BaF2 (Fm-3m, fluorite, Hill average of single-crystal constants, 298 K) by measurement -> shear modulus 25.49 GPa
Al2O3 (ceramic, 99.5% alumina, >99% dense, microwave-annealed 1400 C, 30 mm tile) by measurement -> shear modulus 151.8 GPa
NaCl (isotropic average from single-crystal constants, 450 K) by measurement -> shear modulus 13.39 GPa
Al (torsion modulus, rod axis along given direction, along [100]) by measurement -> shear modulus 28.44 GPa
Ca0.75Fe4Sb12 (Im-3, polycrystal, skutterudite, 99% dense, 298 K) by measurement -> shear modulus 49 GPa
CsCl (Hill average of single-crystal elastic constants, 298 K) by measurement -> shear modulus 10.1 GPa
(ZrO2)0.88(Y2O3)0.12 (Fm-3m, fluorite, Hill average from single-crystal constants, 298 K) by measurement -> shear modulus 93.7 GPa
W0.733Re0.267 (polycrystal, bcc, vacuum melted, 293 K) by measurement -> shear modulus 159 GPa
Si (Fd-3m, diamond cubic, isotropic average) by measurement -> shear modulus 68.12 GPa
Ta (annealed) by measurement -> shear modulus 69 GPa
Ni2SiO4 (spinel, 298 K) by measurement -> shear modulus 106 GPa
Ir (294 K) by measurement -> shear modulus 230 GPa